According to lab measurements, ZnSe (film, 1.3e+17 carriers per cm³, p-type, N-doped epilayer, Hall, 293 K) has a hole mobility of 38 cm²/(V s).

According to lab measurements, Mg2Pb (heavy holes, 4.2 K) has a hole mobility of 14000 cm²/(V s).

According to lab measurements, LaCuOS (P4/nmm, film, 1e+19 carriers per cm³, undoped epitaxial film, 298 K) has a hole mobility of 0.5 cm²/(V s).

In the laboratory, BP (approximate) shows a hole mobility of 200 cm²/(V s).

According to lab measurements, Si (film, approximate, 2 um (111) film on (11-20) sapphire, annealed) has a hole mobility of 290 cm²/(V s).

In the laboratory, CuGaTe2 (1e+18 carriers per cm³, p-type, 298 K) shows a hole mobility of 50 cm²/(V s).

According to lab measurements, InP (F-43m, zincblende, acceptor density about 1e17 cm-3, 300 K) has a hole mobility of 150 cm²/(V s).

In the laboratory, Se0.2Te0.8 (trigonal, along c) shows a hole mobility of 350 cm²/(V s).

In the laboratory, Mg2Sn (Hall, 100 K) shows a hole mobility of 2900 cm²/(V s).

According to lab measurements, Si (intrinsic (lattice) mobility, drift, 298 K) has a hole mobility of 510 cm²/(V s).

According to lab measurements, InP (cubic, 300 K) has a hole mobility of 150 cm²/(V s).

In the laboratory, ZnGeP2 (2.5e+10 carriers per cm³, chalcopyrite, p-type, Au-doped, Hall, 300 K) shows a hole mobility of 30 cm²/(V s).

In the laboratory, CdSe (semi-insulating, vapour-grown, drift, 298 K) shows a hole mobility of 75 cm²/(V s).

According to lab measurements, Zn3As2 (lightly doped, 300 K) has a hole mobility of 10 cm²/(V s).

In the laboratory, Si (intrinsic (undoped), 300 K) shows a hole mobility of 480 cm²/(V s).

In the laboratory, CuGaSe2 (film, 2.7e+15 carriers per cm³, recrystallized with 40 mg AgBr vapour at 500 C, Hall, 298 K) shows a hole mobility of 5.6 cm²/(V s).

According to lab measurements, Si (p-type, doping below 1e15 cm-3, approximate) has a hole mobility of 500 cm²/(V s).

According to lab measurements, GaAs (film, 6.5e+14 carriers per cm³, p-type, undoped epitaxial layer, 293 K) has a hole mobility of 440 cm²/(V s).

In the laboratory, Cu2ZnSnS4 (film, p-type, polycrystalline columnar grains about 100 nm) shows a hole mobility of 30 cm²/(V s).

According to lab measurements, Bi2Te3 has a hole mobility of 150 cm²/(V s).

According to lab measurements, C (Fd-3m, diamond, boron-doped, HPHT-grown, Hall, 300 K) has a hole mobility of 2200 cm²/(V s).

In the laboratory, InSb (approximate, highest value, indirectly determined, 298 K) shows a hole mobility of 700 cm²/(V s).

In the laboratory, C (Fd-3m, diamond, intrinsic) shows a hole mobility of 2000 cm²/(V s).

According to lab measurements, GaN (film, 2e+15 carriers per cm³, p-type, Mg-doped, as grown, compensated) has a hole mobility of 9 cm²/(V s).